Laboratory data

Researchers measured Nd0.5Sr0.3Na0.2MnO3 (Pnma, orthorhombic perovskite, from Curie-Weiss extrapolation) and found that its Curie temperature is 292 K.
Researchers measured PrOs2 and found that its Curie temperature is 27 K.
When Tb (ferromagnet to helix transition) is measured, the Curie temperature is 220 K.
Researchers measured CuMg0.5Mn1.5O4 (Fd-3m, spinel) and found that its Curie temperature is 57 K.
Researchers measured Nd0.5Sr0.5MnO3 (approximate; paramagnetic insulator to ferromagnetic metal on cooling) and found that its Curie temperature is 250 K.
Researchers measured La0.7Sr0.3Mn0.85Nb0.15O3 and found that its Curie temperature is 123 K.
Researchers measured CuRh0.5Cr1.5Se4 and found that its Curie temperature is 350 K.
When Fe14Pr2B is measured, the Curie temperature is 563 K.
Researchers measured Ho1.3Cd and found that its Curie temperature is 30 K.
When GdTiO3 (Pnma, GdFeO3 type) is measured, the Curie temperature is 33 K.
When SrFe12O19 (polycrystal, M-type) is measured, the Curie temperature is 750 K.
Researchers measured GdRh2 and found that its Curie temperature is 66 K.
Researchers measured Er (ferro- or ferrimagnetic to antiferromagnetic on heating) and found that its Curie temperature is 20 K.
When Nd (Fm-3m, fcc) is measured, the Curie temperature is 29 K.
Researchers measured YTiO3 (Pnma) and found that its Curie temperature is 29 K.
When Ni0.98Al0.02 is measured, the Curie temperature is 593 K.